Researchers measured Ar (Fm-3m, fcc, 4.2 K) and found that its unit cell is a = 5.31 Å.

Researchers measured SnO2 (tetragonal) and found that its unit cell is a = 4.74 Å, c = 3.19 Å.